Laboratory data

composition, source, longitudinal speed of sound [km/s]
"MgSiO3 (polycrystal, orthopyroxene)", measured, 8.4
"BeB2 (ceramic, contains small amount of Be2B, density 2.25 g/cm3)", measured, 13
"LiCl (Fm-3m, rock salt, Hill average of single-crystal constants, 295 K)", measured, 5.3
"Fe2.43Mg0.42Ca0.12Mn0.03Al2Si3O12 (Ia-3d, polycrystal, garnet, Hill average from single-crystal data)", measured, 8.5
"NaBi(MoO4)2 (I41/a, scheelite type, along [101])", measured, 4
"SiO2 (C2/c, coesite, Hill average from single-crystal constants, 298 K)", measured, 8.2
"Sr0.75Ba0.25Nb2O6 (4mm, along [001])", measured, 5.5
"Si (from C11 and density, along [001])", measured, 8.4
"Fe3O4 (magnetite, isotropic polycrystalline average)", measured, 7.4
"ZnS (F-43m, zincblende, along [111])", measured, 5.8
"Au (isotropic solid, 293 K)", measured, 3.2
"SrCl2 (Fm-3m, fluorite, Hill average from single-crystal constants, 300 K)", measured, 4.3
"Cu (rolled, isotropic)", measured, 5
Na0.18Ca0.82Al1.82Si2.18O8 (anorthite), measured, 7
CaCO3 (298 K), measured, 6.5
"Mg2SiO4 (isotropic average, from elastic constants, 300 K)", measured, 8.6